- IrAsSe (pyrite type, 298 K): unit cell (lab-measured) a = 5.94 Å
- CeNiSi2 (CeNiSi2 type): unit cell (lab-measured) a = 4.14 Å, b = 16.42 Å, c = 4.07 Å
- DyBa2Cu3O7 (ceramic, orthorhombic YBa2Cu3O7 type): unit cell (lab-measured) a = 3.82 Å, b = 3.88 Å, c = 11.66 Å
- YbMn2Ge2 (I4/mmm, CeAl2Ga2 type): unit cell (lab-measured) a = 4.07 Å, c = 10.87 Å
- Ca6Cu3(SO4)3(OH)12(H2O)2 (vonbezingite): unit cell (lab-measured) a = 15.12 Å, b = 14.36 Å, c = 22.06 Å
- CeC2 (I4/mmm, CaC2 type): unit cell (lab-measured) a = 3.88 Å, c = 6.46 Å
- YB50 (powder, orthorhombic): unit cell (lab-measured) a = 16.63 Å, b = 17.62 Å, c = 9.48 Å
- Ba10(CrO4)6Cl2 (P63/m, apatite): unit cell (lab-measured) a = 10.5 Å
- Lu1.8Sm1.2Fe4.32Ga0.68O12 (Ia-3d, film, garnet, epitaxial on GGG, approximate composition): unit cell (lab-measured) a = 12.38 Å
- AlFe3 (Fm-3m, DO_3): unit cell (lab-measured) a = 5.78 Å
- K6Pr4(SO4)9(H2O)8 (B2/b setting, unique axis c, gamma 101.6 deg): unit cell (lab-measured) a = 18.48 Å, b = 31.26 Å, c = 6.95 Å
- GaAsO4 (low quartz type): unit cell (lab-measured) a = 5 Å